- Au: vacancy formation energy (measured) 85 kJ/mol
- Zn: vacancy formation energy (measured) 49 kJ/mol
- Kr (solid, from isobaric specific heat): vacancy formation energy (measured) 7.4 kJ/mol
- Ar (solid, from isobaric specific heat): vacancy formation energy (measured) 5.06 kJ/mol
- Cu2O (enthalpy, neutral vacancy, in equilibrium with O2 gas, for Cu, 1123 to 1373 K): vacancy formation energy (measured) 90.9 kJ/mol
- TiO2 (powder, singly ionized vacancy, oxygen released as O2 gas, electron to conduction band, for O): vacancy formation energy (measured) 339 kJ/mol